## Re5Si3 (298 K)
Measured results
formation enthalpy: -157.4 kJ/mol

## SnTe (298 K)
Measured results
formation enthalpy: -60.7 kJ/mol

## UAs2 (tetragonal, 298 K)
Measured results
formation enthalpy: -251 kJ/mol

## SnTe (298 K)
Measured results
formation enthalpy: -61.3 kJ/mol

## CuF2(H2O)2 (298 K)
Measured results
formation enthalpy: -1148 kJ/mol

## VOCl (298 K)
Measured results
formation enthalpy: -607 kJ/mol

## MnSe (α, 298 K)
Measured results
formation enthalpy: -177.9 kJ/mol

## MnB2 (hexagonal, 298 K)
Measured results
formation enthalpy: -94.1 kJ/mol

## CsBr (Pm-3m, CsCl type, 298 K)
Measured results
formation enthalpy: -394.4 kJ/mol

## CrO2 (TiO2 type)
Measured results
formation enthalpy: -598 kJ/mol

## Eu2O3 (cubic, 298 K)
Measured results
formation enthalpy: -1662.7 kJ/mol

## FeS2 (298 K)
Measured results
formation enthalpy: -177.5 kJ/mol

## BaCO3 (298 K)
Measured results
formation enthalpy: -1213.2 kJ/mol

## SbCl3 (298.15 K)
Measured results
formation enthalpy: -382.2 kJ/mol

## ZnF2 (298 K)
Measured results
formation enthalpy: -764.9 kJ/mol

## Na2S2O3 (P21/c, 298 K)
Measured results
formation enthalpy: -1117 kJ/mol